Values from experiment

GaAs (along [100], heavy holes) | measured | hole mass 0.45 m_e
Sn (Fd-3m, α (grey tin, diamond structure), Γ8 valence band) | measured | hole mass 0.195 m_e
ZnO (P63mc, wurtzite, B valence band, along c) | measured | hole mass 0.59 m_e
Ga0.47In0.53As (heavy holes) | measured | hole mass 0.47 m_e
Ge (diamond, light holes) | measured | hole mass 0.04 m_e
Ge (Fd-3m, diamond, split-off) | measured | hole mass 0.08 m_e
AgBr (polaron mass, uppermost valence band at L point, along perpendicular to [111]) | measured | hole mass 0.79 m_e
InAs (300 K) | measured | hole mass 0.33 m_e
InSb (p-type, light holes, 77 K) | measured | hole mass 0.0158 m_e
GaN (weighted average) | measured | hole mass 1.25 m_e
Si (Fd-3m, diamond, heavy holes) | measured | hole mass 0.48 m_e
TlCl (polaron mass, X point, perpendicular to 100, along perpendicular to [100]) | measured | hole mass 0.98 m_e
AlSb (band curvature mass, heavy holes, 298 K) | measured | hole mass 0.4 m_e
Ge (magnetic field along [001], heavy holes) | measured | hole mass 0.28 m_e
Ge (light holes, 4 K) | measured | hole mass 0.0438 m_e
InAs (p-type, from Kane-theory analysis, heavy holes) | measured | hole mass 0.4 m_e
GaN (light holes, 300 K) | measured | hole mass 0.3 m_e
InSb (at liquid helium temperature, parabolic band analysis, light holes) | measured | hole mass 0.0153 m_e
ZnSb (Pbca, orthorhombic) | measured | hole mass 0.53 m_e
GaAs (F-43m, zincblende, light holes) | measured | hole mass 0.07 m_e
InP (F-43m, zincblende, heavy holes, 300 K) | measured | hole mass 0.6 m_e
Ge (conductivity, 300 K) | measured | hole mass 0.21 m_e
GaSb (light holes) | measured | hole mass 0.052 m_e
Pb0.83Sn0.17Te (1e+20 carriers per cm³, electric susceptibility mass, p-type, 77 K) | measured | hole mass 0.423 m_e
GaAs (F-43m, sphalerite, density-of-states, heavy and light bands combined, 300 K) | measured | hole mass 0.53 m_e
PbSe (band edge, longitudinal, 4 K) | measured | hole mass 0.068 m_e
Pb0.865Sn0.135Te (Fm-3m, rock-salt, transverse) | measured | hole mass 0.017 m_e
Ge (from low-temperature measurements, heavy holes) | measured | hole mass 0.28 m_e
Ge (density-of-states, 300 K) | measured | hole mass 0.385 m_e
PbTe (Fm-3m, cubic, transverse) | measured | hole mass 0.025 m_e
GaAs (F-43m, zincblende, 300 K) | measured | hole mass 0.47 m_e
CdSe (P63mc, wurtzite, longitudinal) | measured | hole mass 1.1 m_e